Experimental results

composition, source, unit cell
"GeI2 (P-3m1, CdI2 type)", experimental, c = 6.79 Å
IrMg2B1.65 (B content from refined site occupancies), experimental, "a = 8.58 Å, b = 4.85 Å, c = 6.84 Å"
"TlSe (I4/mcm, B37 type)", experimental, a = 8.04 Å
"KYbS2 (R-3m, α-NaFeO2 type)", experimental, "a = 3.96 Å, c = 21.82 Å"
"Cu3Ge (ε1, monoclinic)", experimental, "a = 2.63 Å, b = 4.2 Å, c = 4.56 Å"
"CsH2PO4 (Pm-3m, powder, cubic, 510 K)", experimental, a = 4.96 Å
"Mg2VO4 (Fd-3m, spinel)", experimental, a = 8.39 Å
"K8Sn46 (Pm-3n, type I clathrate, nominal composition, possibly Sn-deficient)", experimental, a = 12.03 Å
Cu8SiSe6 (orthorhombic), experimental, c = 10.22 Å
CaBe0.75Ge1.25 (AlB2 type), experimental, "a = 4 Å, c = 4.34 Å"
"Mg(UO2)2(P0.818As0.182O4)2(H2O)10 (saléeite, natural mineral, As:P = 1:4.5)", experimental, "a = 6.98 Å, c = 19.81 Å"
"ZnS (P63mc, wurtzite, 298 K)", experimental, a = 3.82 Å